- Bi2Sr2Ca2Cu3O10 (film, 2223, zero resistance, single-phase MOCVD film grown at 50 nm/h): superconducting temperature (measured) 73 K
- Na2RbC60 (Pa-3, primitive cubic): superconducting temperature (measured) 3.5 K
- Tl: superconducting temperature (measured) 2.4 K
- Ir2La: superconducting temperature (measured) 0.48 K
- ScNi2B2C (I4/mmm, LuNi2B2C type): superconducting temperature (measured) 15 K
- DyNi2B2C: superconducting temperature (measured) 6 K
- Ba8Si46 (Pm-3n, clathrate, synthesized under high pressure): superconducting temperature (measured) 8 K
- HgBa2Ca2Cu3O8 (1223, as synthesised, onset): superconducting temperature (measured) 105 K